Reported measurements

ErRh4B4 (below re-entrant superconducting transition) | lab-measured | magnetic order ferromagnetic
UCu1.1Sn0.9 (P63/mmc, CaIn2 type) | lab-measured | magnetic order antiferromagnetic
Co2CrGa | lab-measured | magnetic order ferromagnetic
UCu5 (F-43m, AuBe5 type) | lab-measured | magnetic order antiferromagnetic
Ca3Co1.8Fe0.2O6 (R-3c, powder, amplitude-modulated or partially disordered, zero net moment) | lab-measured | magnetic order antiferromagnetic
LaMnO3 (O'-orthorhombic, ferromagnetic (001) planes coupled antiferromagnetically along c) | lab-measured | magnetic order antiferromagnetic
Ni0.845P0.155 (amorphous, weak homogeneous ferromagnet) | lab-measured | magnetic order ferromagnetic
CrGeTe3 (two-dimensional layer) | lab-measured | magnetic order ferromagnetic
FeH (dhcp (ε')) | lab-measured | magnetic order ferromagnetic
KFe4Sb12 (Im-3, filled skutterudite) | lab-measured | magnetic order ferromagnetic
Ba2Zn2Fe12O22 (Y-type planar hexaferrite) | lab-measured | magnetic order ferrimagnetic
CaMn3V4O12 | lab-measured | magnetic order antiferromagnetic